## AuPb2 (I4/mcm, CuAl2 type (C16))
Experimental results
unit cell: a = 7.32 Å, c = 5.65 Å

## Tl2Ba2CaCu2O8 (I4/mmm, 2212, refined with Cu on Tl site and about 12% Tl on Ca site, 90 K)
Experimental results
unit cell: a = 3.85 Å, c = 29.24 Å